Experiment gives Be a bulk plasmon energy of 18 eV.
Experiment gives Ti (Im-3m, β) a bulk plasmon energy of 18 eV.
Experiment gives HfSe2 (pi plasmon only, q perpendicular to c, in the basal plane) a bulk plasmon energy of 3.9 eV.
Experiments find that C (P63/mmc, Bernal graphite, pi plasmon, long wavelength) has a bulk plasmon energy of 7 eV.
Experiments find that Sn has a bulk plasmon energy of 14 eV.
Experiments find that Na has a bulk plasmon energy of 6 eV.
Experiment gives NiO (approximate, 1200 eV primary energy) a bulk plasmon energy of 22 eV.
Experiment gives Ag (film, from p-polarized light transmission minimum, not energy loss, 293 K) a bulk plasmon energy of 3.8 eV.
Experiment gives BaF2 (plasmon involving metal np band) a bulk plasmon energy of 26 eV.
Experiments find that Na has a bulk plasmon energy of 5.8 eV.
Experiment gives K a bulk plasmon energy of 4 eV.
Experiments find that Na has a bulk plasmon energy of 5.7 eV.